## Cu3(CO3)2(OH)2 (P21/c, at 589 nm, azurite, greatest principal value)
Measured results
refractive index: 1.835

## Mn5(AsO3OH)2(AsO4)2(H2O)4 (C2/c, at 589 nm, villyaellenite, greatest principal value)
Measured results
refractive index: 1.729

## HIO3 (at 532 nm, middle principal value, 293 K)
Measured results
refractive index: 1.983

## Ca5(PO4)3Cl (birefringence very weak)
Measured results
refractive index: 1.663

## LiB3O5 (Pna21, at 404.7 nm, greatest principal value)
Measured results
refractive index: 1.6353

## Zn5AgInS7 (at 1064 nm, in the basal plane, 298 K)
Measured results
refractive index: 2.32

## LiB3O5 (at 532 nm, along a)
Measured results
refractive index: 1.5787

## GaAs (at 800 nm)
Measured results
refractive index: 3.63

## LiAlSi2O6 (at 589 nm, middle principal value)
Measured results
refractive index: 1.655

## Ba0.7Sr0.3TiO3 (film, at 632.8 nm, TM modes, 620 nm epitaxial film on MgO(001), strained, along c)
Measured results
refractive index: 2.2185

## NaCl (Fm-3m, at 650 nm, rock salt, 293 K)
Measured results
refractive index: 1.54

## Cu2Cl(OH)3 (at 589 nm, atacamite, least principal value)
Measured results
refractive index: 1.831

## LiNbO3 (at 590 nm, along c)
Measured results
refractive index: 2.187

## CaMgB6O11(H2O)6 (P2/c, at 589 nm, hydroboracite, least principal value)
Measured results
refractive index: 1.519

## Cu3(CO3)2(OH)2 (at 589 nm, azurite, single listed index)
Measured results
refractive index: 1.76

## Be3Al2Si6O18 (at 589 nm, beryl, hydrothermal synthetic emerald, approximate, in the basal plane)
Measured results
refractive index: 1.577